Values from experiment

As measured, Ta2O5 (amorphous, film, at 630 nm, annealed at 600 C) is found to have a refractive index of 2.01.
As measured, Ca2(SO4)(CO3)(H2O)4 (Pbcn, at 589 nm, rapidcreekite, least principal value) is found to have a refractive index of 1.516.
Mg0.97Fe0.03SiO3 (at 589 nm, orthopyroxene (enstatite), middle principal value) was studied experimentally, and its refractive index equals 1.659.
As measured, ZrO(NO3)2(H2O)2 (at 589 nm, least principal value) is found to have a refractive index of 1.55.